Researchers measured ScCl3 (rhombohedral) and found that its melting point is 1240 K.
When Nb2C (hexagonal) is measured, the melting point is 3360 K.
When Ne (solid) is measured, the melting point is 24.46 K.
When F2 (cubic) is measured, the melting point is 53.451 K.
Researchers measured Ag (freezing point, ITS-90 fixed point) and found that its melting point is 1234.9 K.
Researchers measured KI (Fm-3m, NaCl structure) and found that its melting point is 957 K.
Researchers measured KNO3 (trigonal) and found that its melting point is 607.7 K.
When CoO (rock-salt) is measured, the melting point is 2123 K.
When ZrO2 is measured, the melting point is 2995 K.
When ThO2 (Fm-3m, fluorite, stoichiometric) is measured, the melting point is 3651 K.
When Al3Fe (monoclinic) is measured, the melting point is 1425 K.
When Rb2WO4 is measured, the melting point is 1225 K.
Researchers measured Li2ZrO3 and found that its melting point is 1873 K.
When ClF3 (solid) is measured, the melting point is 197.5 K.
When Cu2Se is measured, the melting point is 1398 K.
When CeO2 (Fm-3m, fluorite) is measured, the melting point is 2670 K.
Researchers measured Ge2Sb2Te5 (incongruent) and found that its melting point is 903 K.
When Cu2O (Pn-3m, cuprite) is measured, the melting point is 1500 K.
When HfC (approximate) is measured, the melting point is 4220 K.
Researchers measured SnO2 (P42/mnm, rutile) and found that its melting point is 2170 K.
Researchers measured N2H5NO3 (solid) and found that its melting point is 344 K.
Researchers measured In2Te3 (defect zincblende) and found that its melting point is 940 K.
Researchers measured Ga (temperature on IPTS-68 scale) and found that its melting point is 302.92 K.
When Ba8Ga16Si30 (Pm-3n, type-I clathrate) is measured, the melting point is 1384 K.
Researchers measured Kr (solid, freezing temperature at 1 atm) and found that its melting point is 115.8 K.
Researchers measured Ag (ITS-90 fixed point) and found that its melting point is 1234.9 K.
Researchers measured Zn(NO3)2(H2O)6 (congruent) and found that its melting point is 310 K.
Researchers measured PbSe (Fm-3m, NaCl type) and found that its melting point is 1354 K.
Researchers measured FeS (γ) and found that its melting point is 1468 K.
When CdTe (F-43m, zinc blende, mean of experimental values) is measured, the melting point is 1366.6 K.
When Dy3Ga5O12 is measured, the melting point is 2003 K.
When As2S3 (orpiment) is measured, the melting point is 573 K.